{"formula": "Bi (4f7/2, for Bi)", "source": "measured", "core-level binding energy [eV]": 156.6}
{"formula": "Ag (3d5/2, bulk, for Ag)", "source": "measured", "core-level binding energy [eV]": 368.2}
{"formula": "KH2PO4 (2p, for P)", "source": "measured", "core-level binding energy [eV]": 133.9}
{"formula": "SeO2 (Se 3p3/2, for Se)", "source": "measured", "core-level binding energy [eV]": 163.8}